Experimental results

## Mn2SiO4 (300 K)
Experimental results
elastic constant C44: 45 GPa

## PbMoO4 (tetragonal 4/m)
Experimental results
elastic constant C44: 27 GPa

## Sn (I41/amd, β, 77 K)
Experimental results
elastic constant C44: 26 GPa

## Be (hexagonal)
Experimental results
elastic constant C44: 155 GPa

## TlAl(SO4)2(H2O)12 (alum)
Experimental results
elastic constant C44: 8.1 GPa

## GaAs (298 K)
Experimental results
elastic constant C44: 59 GPa

## ZnO (hexagonal)
Experimental results
elastic constant C44: 44 GPa

## HgTe (F-43m, zinc blende, 77 K)
Experimental results
elastic constant C44: 22 GPa

## TiC (Fm-3m, NaCl structure)
Experimental results
elastic constant C44: 179 GPa

## Cu0.81Zn0.19 (Fm-3m, A1, adiabatic, 298 K)
Experimental results
elastic constant C44: 74 GPa

## Mo0.731Re0.269 (Im-3m, bcc, 300 K)
Experimental results
elastic constant C44: 132 GPa

## FeS2
Experimental results
elastic constant C44: 109 GPa

## MgO (300 K)
Experimental results
elastic constant C44: 155 GPa

## CaMoO4 (powellite, 298 K)
Experimental results
elastic constant C44: 37 GPa

## CoO
Experimental results
elastic constant C44: 80 GPa

## CsBr (4.2 K)
Experimental results
elastic constant C44: 10 GPa

## LiTaO3 (constant field, 298 K)
Experimental results
elastic constant C44: 97 GPa

## CaMgSi2O6 (diopside)
Experimental results
elastic constant C44: 74 GPa

## CdSe (298 K)
Experimental results
elastic constant C44: 13 GPa

## RbI (cubic, 300 K)
Experimental results
elastic constant C44: 2.8 GPa

## Na2S (Fm-3m, antifluorite)
Experimental results
elastic constant C44: 21 GPa

## KCl (Fm-3m, rocksalt)
Experimental results
elastic constant C44: 6.3 GPa

## SiO2 (α quartz)
Experimental results
elastic constant C44: 58 GPa

## Al2O3 (R-3c, sapphire)
Experimental results
elastic constant C44: 145 GPa

## C (diamond, 298 K)
Experimental results
elastic constant C44: 576 GPa

## NaBrO3
Experimental results
elastic constant C44: 15 GPa

## UO2 (298 K)
Experimental results
elastic constant C44: 64 GPa

## Mn2SiO4 (600 K)
Experimental results
elastic constant C44: 42 GPa

## Cd (298 K)
Experimental results
elastic constant C44: 20 GPa

## GaN (P63mc, wurtzite)
Experimental results
elastic constant C44: 105 GPa

## (ZrO2)0.9(Y2O3)0.1 (cubic)
Experimental results
elastic constant C44: 61 GPa

## ZnO (hexagonal (6mm))
Experimental results
elastic constant C44: 42 GPa